Laboratory data

| composition | magnetic order, experimental |
|---|---|
| Cr2.04Se3 (P-31c, trigonal) | antiferromagnetic |